The accepted value for the band gap of Ag₂S (monoclinic) is around 1.0 eV.

The band gap in Na₂In₂SiS₆ amounts to 3.27 eV.